ReCl4O by measurement -> density 3.3 g/cm³
Cu0.540Ni0.460 (nominal Cu-44 wt% Ni) by measurement -> density 9 g/cm³
Cs3BAs2 (monoclinic, calculated from X-ray cell) by measurement -> density 3.9 g/cm³
(NH4)2Ca(SO4)2(H2O) (koktaite) by measurement -> density 2.1 g/cm³
NaNH4HPO4(H2O)4 (monoclinic, 298 K) by measurement -> density 1.6 g/cm³
PbSO4 (anglesite) by measurement -> density 6.2 g/cm³
BN (P63mc, powder, wurtzite, X-ray density) by measurement -> density 3.5 g/cm³
(Mg0.92Fe0.072)2SiO4 (olivine, 298 K) by measurement -> density 3.3 g/cm³
NiS2 (Pa-3, vaesite, Ni-saturated phase) by measurement -> density 4.5 g/cm³
Fe0.213Co0.146Ni0.638Mn0.003 by measurement -> density 8.6 g/cm³
BaHPO4 (orthorhombic, 288 K) by measurement -> density 4.2 g/cm³
Bi2Te2S (tetradymite) by measurement -> density 7.3 g/cm³
Se (amorphous, approximate value) by measurement -> density 4.3 g/cm³
PbCO3 (cerussite) by measurement -> density 6.6 g/cm³
Mn3Al2(SiO4)3 (Ia-3d, spessartine, natural gem material) by measurement -> density 4.2 g/cm³
KAlSi3O8 (orthoclase, mean specific gravity of gem material) by measurement -> density 2.6 g/cm³
Rb2Mn(SeO4)2(H2O)6 by measurement -> density 2.8 g/cm³
SrBi2Nb2O9 (Cmc21, ceramic, orthorhombic Aurivillius, X-ray density) by measurement -> density 7.3 g/cm³
Y2SiO5 (C2/c, Ce-doped, from X-rays, 298 K) by measurement -> density 4.4 g/cm³
Ca3Fe2(SiO4)3 (Ia-3d, garnet, given as specific gravity) by measurement -> density 3.9 g/cm³
LiNa2B5P2O14 (monoclinic, from X-ray cell) by measurement -> density 2.3 g/cm³
PbF2 (Fm-3m, fluorite, 300 K) by measurement -> density 7.8 g/cm³
Ba(Ni0.33Nb0.67)O3 (perovskite-type) by measurement -> density 6.6 g/cm³
FeO(OH) (lepidocrocite (γ), printed as specific gravity) by measurement -> density 4.1 g/cm³
Ni0.8059Fe0.1694Mo0.0247 by measurement -> density 8.7 g/cm³
CaF2 (cubic, 293 K) by measurement -> density 3.2 g/cm³
Ag (Fm-3m, fcc, 0 K) by measurement -> density 11 g/cm³
FeSiO3 (orthoferrosilite, orthorhombic) by measurement -> density 3.9 g/cm³
CrCl3 (hexagonal, 298 K) by measurement -> density 2.9 g/cm³
AlN (ceramic, hot-pressed, fully dense, 298 K) by measurement -> density 3.3 g/cm³
Al2O3 (alumina) by measurement -> density 3.9 g/cm³
K2ZrSi3O9 (P-6, wadeite) by measurement -> density 3.1 g/cm³